Measured properties

formula & method & refractive index \\
\hline
K2Mg(SO4)2(H2O)4 (C2/m, at 589 nm, leonite, middle principal value) & experiment & 1.483 \\
UO2(NO3)2(H2O)6 (at 589 nm, orthorhombic, middle principal value) & experiment & 1.494 \\
SiO2 (amorphous, at 687 nm) & experiment & 1.45 \\
CoSO4(H2O)7 (at 589 nm, biebeorite) & experiment & 1.483 \\
As20Se80 (amorphous, at 10200 nm) & experiment & 2.5664 \\
ZnO (P63mc, at 4000 nm, wurtzite, along c) & experiment & 1.9068 \\
(NH4)2(UO2)(NO3)4(H2O)2 (at 589 nm, middle principal value) & experiment & 1.619 \\
Mg2Si2O6 (P21/c, at 589 nm, clinoenstatite, middle principal value) & experiment & 1.654 \\
Na2CO3(H2O)10 (at 589 nm, natron, least principal value) & experiment & 1.405 \\
Na2ZrSi2O7 (at 589 nm, greatest principal value) & experiment & 1.71 \\
Na2Cu(SO4)2(H2O)2 (at 589 nm, greatest principal value) & experiment & 1.601 \\
PbSO4 (at 589.3 nm, anglesite, middle principal value, 291 K) & experiment & 1.8827 \\
RbH2PO4 (at 532.1 nm, in the basal plane) & experiment & 1.5106 \\
AsS (at 589 nm, realgar) & experiment & 2.62 \\
H2O (at 632.8 nm, ice, 270 K) & experiment & 1.3082 \\
KFeSi3O8 (at 589 nm, iron-microcline, greatest principal value) & experiment & 1.605 \\
YAlO3 (at 1064 nm, Nd-doped laser crystal, along c) & experiment & 1.935 \\
FeCl2 (at 589 nm, lawrencite) & experiment & 1.57 \\
LiGaO2 (at 410 nm, x and z indices not resolved, greatest principal value) & experiment & 1.804 \\
Al2OSiO4 (at 589 nm, α, least principal value) & experiment & 1.658 \\
LaPO4 (P21/c, at 589 nm, monazite, middle principal value) & experiment & 1.787 \\
NaBrO3 (at 589 nm, cubic) & experiment & 1.616 \\
CdSe (at 3390 nm, in the basal plane) & experiment & 2.452 \\
ZrSiO4 (I41/amd, at 589 nm, zircon, in the basal plane) & experiment & 1.936 \\
BeO (long-wavelength electronic limit n_inf, extrapolated, along c) & experiment & 1.724 \\
Mg4(CO3)3(OH)2(H2O)3 (at 589 nm, hydromagnesite, least principal value) & experiment & 1.523 \\
Na2CO3(H2O)10 (at 589 nm, natron, single listed index) & experiment & 1.425 \\
Na2Mg3Si6O16(H2O)8 (at 589 nm, loughlinite, greatest principal value) & experiment & 1.525 \\
Na2Fe(SO4)2(OH)(H2O)3 (at 589 nm, sideronatrite, middle principal value) & experiment & 1.525 \\
Mg2Al4Si5O18 (at 589 nm, indialite) & experiment & 1.528 \\
KH2AsO4 (at 546 nm, tetragonal, along c, 298 K) & experiment & 1.521 \\
LiNbO3 (R3c, at 1064 nm) & experiment & 2.23 \\